Laboratory data

By experiment, one obtains for Cu (at STP) a linear thermal expansion coefficient of 17 10⁻⁶/K. Measurements on Y (along c, 1000 K) yield a linear thermal expansion coefficient of 22 10⁻⁶/K. Measurements on Zr0.88Ce0.12O2 (ceramic, tetragonal, 12 mol% CeO2) yield a linear thermal expansion coefficient of 11 10⁻⁶/K. By experiment, one obtains for Zr (P63/mmc, hcp, in the basal plane) a linear thermal expansion coefficient of 5.6 10⁻⁶/K. Measurements on SiO2 (amorphous, 500 K) yield a linear thermal expansion coefficient of 0.63 10⁻⁶/K. Measurements on W (8 K) yield a linear thermal expansion coefficient of 0.0025 10⁻⁶/K. Measurements on BaBi2B4O10 (polycrystal, crystallized glass sample) yield a linear thermal expansion coefficient of 7.8 10⁻⁶/K. By experiment, one obtains for BeAl2O4 (alexandrite, Cr-doped laser rod material) a linear thermal expansion coefficient of 6.8 10⁻⁶/K. By experiment, one obtains for Nb2N (hexagonal) a linear thermal expansion coefficient of 3.3 10⁻⁶/K. Measurements on GeO2 (amorphous) yield a linear thermal expansion coefficient of 7.5 10⁻⁶/K. Measurements on Mg (polycrystal, randomly oriented, mean of several measurements, 273 to 473 K) yield a linear thermal expansion coefficient of 26 10⁻⁶/K. By experiment, one obtains for Hf2PbC a linear thermal expansion coefficient of 8.3 10⁻⁶/K. By experiment, one obtains for Nd2Zr2O7 (Fd-3m, ceramic, pyrochlore, 373 to 1473 K) a linear thermal expansion coefficient of 11 10⁻⁶/K. By experiment, one obtains for Zn (approximate value, 298 K) a linear thermal expansion coefficient of 30 10⁻⁶/K. Measurements on Al6Si2O13 (ceramic, mullite, 298 to 773 K) yield a linear thermal expansion coefficient of 4 10⁻⁶/K. By experiment, one obtains for Mg2Al4Si5O18 (cordierite, 298 to 573 K) a linear thermal expansion coefficient of 1.3 10⁻⁶/K. By experiment, one obtains for Ni (150 K) a linear thermal expansion coefficient of 9.6 10⁻⁶/K. Measurements on Cu (500 K) yield a linear thermal expansion coefficient of 18 10⁻⁶/K. Measurements on U (cast rods, 875 K) yield a linear thermal expansion coefficient of 18 10⁻⁶/K. By experiment, one obtains for Al (polycrystal, cast, 99% Al) a linear thermal expansion coefficient of 23 10⁻⁶/K. By experiment, one obtains for B2O3 (amorphous) a linear thermal expansion coefficient of 15 10⁻⁶/K. By experiment, one obtains for MgO (polycrystal, Irtran 5, 298 to 573 K) a linear thermal expansion coefficient of 12 10⁻⁶/K. By experiment, one obtains for Ti3AlC2 (312 MAX phase, along c) a linear thermal expansion coefficient of 10 10⁻⁶/K. By experiment, one obtains for CeO2 (Fm-3m, fluorite, average lattice expansion, along a) a linear thermal expansion coefficient of 12 10⁻⁶/K. Measurements on SiC (ceramic, α, hot pressed, 99.35% dense, 1-2 wt% Al, 298 to 1523 K) yield a linear thermal expansion coefficient of 4.7 10⁻⁶/K. Measurements on BaSO4 (barite, along c, 298 K) yield a linear thermal expansion coefficient of 14 10⁻⁶/K. By experiment, one obtains for Al2O3 (ceramic, 99.9% purity or better) a linear thermal expansion coefficient of 8.1 10⁻⁶/K. By experiment, one obtains for SiO2 (quartz, along c, 273 to 840 K) a linear thermal expansion coefficient of 14 10⁻⁶/K. By experiment, one obtains for Gd (P63/mmc, hcp) a linear thermal expansion coefficient of 9 10⁻⁶/K. By experiment, one obtains for Cd (in the basal plane, 10 K) a linear thermal expansion coefficient of -1.1 10⁻⁶/K. Measurements on MgAl2O4 (ceramic, 98.5% dense, 298 to 673 K) yield a linear thermal expansion coefficient of 8 10⁻⁶/K. By experiment, one obtains for SiC (ceramic, β cubic, CVD) a linear thermal expansion coefficient of 5.5 10⁻⁶/K.